CdS (hexagonal, clamped (constant strain), along a) by measurement -> static permittivity 9
Zr0.875Sn0.25Ti0.875O4 (ceramic, microwave frequency) by measurement -> static permittivity 37
CaMg(CO3)2 (dolomite, radio frequencies, along c) by measurement -> static permittivity 6.11
MgO (100 Hz to 100 MHz) by measurement -> static permittivity 9.7
SnO2 (along c) by measurement -> static permittivity 9
Al2O3 (amorphous, film, approximate, reactively sputtered film) by measurement -> static permittivity 8
BeO (microwave substrate) by measurement -> static permittivity 6.6
Al2O3 (sapphire, in the basal plane) by measurement -> static permittivity 9.4
Si (approximate, depletion layer) by measurement -> static permittivity 12
BaTiO3 (ceramic, pure, grain size about 15 um, sintered at 1316 C, 298 K) by measurement -> static permittivity 1750
BaSO4 (barite, radio frequency, along a) by measurement -> static permittivity 7.1
InAs (298 K) by measurement -> static permittivity 14.55
BaTiO3 (ceramic, tetragonal perovskite, 298 K) by measurement -> static permittivity 1500
CaCO3 (aragonite, at 75 cm wavelength, along b) by measurement -> static permittivity 7.68
Sm0.5Na0.5TiO3 (ceramic, perovskite, at microwave frequency) by measurement -> static permittivity 80
HoFeO3 (orthoferrite, at 378 GHz, along c, 300 K) by measurement -> static permittivity 26.2